Laboratory data

Ca2SiO4 (γ, Pbnm setting) | measured | unit cell a = 5.06 Å, b = 11.28 Å, c = 6.78 Å
Mo3Sb7 (powder) | measured | unit cell a = 9.569 Å
Pr3Co11B4 (P6/mmm, Ce3Co11B4 type, 400 K) | measured | unit cell a = 5.151 Å, c = 9.81 Å
Hg0.8Pb0.2Ba2Ca2Cu3O8 (tetragonal) | measured | unit cell a = 3.848 Å, c = 15.831 Å
Zn(NH3)6I2 (Fm-3m, K2PtCl6 type) | measured | unit cell a = 10.96 Å
PbCrO4 (crocoite) | measured | unit cell c = 6.82 Å
Y2Fe3Si5 (P4/mnc, Sc2Fe3Si5 type) | measured | unit cell a = 10.435 Å, c = 5.475 Å
CeCu2Si2 (I4/mmm, ThCr2Si2 type) | measured | unit cell a = 4.1 Å, c = 9.94 Å
CaTiSiO5 (titanite) | measured | unit cell a = 7.057 Å, b = 8.707 Å, c = 6.555 Å
ZrSiO4 (zircon) | measured | unit cell c = 6.02 Å
H2O (ice Ic (cubic), 143 K) | measured | unit cell a = 6.35 Å
GaAs (F-43m, zinc blende) | measured | unit cell a = 5.63 Å